Reported measurements

formula	cohesive energy (measured) [eV per atom]
Sr (Fm-3m, fcc)	1.7